As measured, V4AlC2.67 (413 MAX phase) is found to have a unit cell of a = 2.93 Å, c = 22.745 Å.
As measured, Tl3InF6 (β, cubic) is found to have a unit cell of a = 9.193 Å.
HoRh was studied experimentally, and its unit cell equals a = 3.388 Å.
Co2Cr0.6Fe0.4Al was studied experimentally, and its unit cell equals a = 5.737 Å.
CuMnO2 (crednerite) was studied experimentally, and its unit cell equals b = 2.883 Å.
As measured, TmGaZn6O9 (P63/mmc, (1,6)-type) is found to have a unit cell of a = 3.309 Å, c = 42.84 Å.
As measured, RhSbO4 (P42/mnm, rutile) is found to have a unit cell of a = 4.601 Å, c = 3.1 Å.
WC0.85 (Fm-3m, γ, cubic B1) was studied experimentally, and its unit cell equals a = 4.252 Å.
PbS (galena) was studied experimentally, and its unit cell equals a = 5.936 Å.
As measured, YB6 (Pm-3m, polycrystal, CaB6 type, prepared from elements) is found to have a unit cell of a = 4.103 Å.
ZrTiO4 (α-PbO2 type) was studied experimentally, and its unit cell equals a = 4.785 Å, b = 5.476 Å, c = 5.028 Å.
As measured, (NH4)2Zn(SO4)2(H2O)6 (H4_4 ((NH4)2Mg(SO4)2(H2O)6 type)) is found to have a unit cell of a = 9.21 Å, b = 12.48 Å, c = 6.23 Å.
N2H4(HBr) (monoclinic) was studied experimentally, and its unit cell equals a = 12.85 Å, b = 4.54 Å, c = 11.94 Å.
As measured, MnNb2O6 (columbite) is found to have a unit cell of c = 5.078 Å.
As measured, Ce2C3 (I-43d, Pu2C3 type) is found to have a unit cell of a = 8.44 Å.
As measured, AgBiTe2 (Fm-3m, halite, high-temperature form, 298 K) is found to have a unit cell of a = 6.155 Å.
Nd3Ca4Na3(PO4)6F2 (P63/m, apatite) was studied experimentally, and its unit cell equals a = 9.421 Å, c = 6.923 Å.
As measured, TmNiGa (TiNiSi type) is found to have a unit cell of a = 6.749 Å, b = 4.248 Å, c = 7.279 Å.
Ag2Se (α, orthorhombic) was studied experimentally, and its unit cell equals a = 4.333 Å.
Na2SO4 (orthorhombic Pnna, high-temperature phase, above 177 C) was studied experimentally, and its unit cell equals a = 5.59 Å, b = 8.93 Å, c = 6.98 Å.
As measured, Pu (Im-3m, ε, bcc A2, 783 K) is found to have a unit cell of a = 3.639 Å.
In0.53Ga0.47As (300 K) was studied experimentally, and its unit cell equals a = 5.87 Å.
BaB2O4 (β) was studied experimentally, and its unit cell equals a = 12.547 Å.
As measured, CaAl2SiO4(OH)4 (I41/a, chantalite) is found to have a unit cell of a = 4.952 Å, c = 23.275 Å.
As measured, PbCO3 (cerussite (aragonite type)) is found to have a unit cell of a = 6.152 Å, b = 8.436 Å, c = 5.195 Å.
As measured, NpOF3 (R-3m) is found to have a unit cell of a = 4.185 Å, c = 15.799 Å.
ZrS3 (ZrSe3 type, 298 K) was studied experimentally, and its unit cell equals a = 5.123 Å, b = 3.627 Å, c = 8.986 Å.
UO2 was studied experimentally, and its unit cell equals a = 5.46 Å.
As measured, MnTe (NiAs type) is found to have a unit cell of a = 4.13 Å.
As measured, DyBa2Cu4O8 (124) is found to have a unit cell of a = 3.846 Å, b = 3.873 Å, c = 27.237 Å.
As measured, Sb2S0.6Se2.4 (powder) is found to have a unit cell of a = 11.64 Å, b = 3.98 Å, c = 11.49 Å.
CsAlSi2O6 (cubic) was studied experimentally, and its unit cell equals a = 13.7 Å.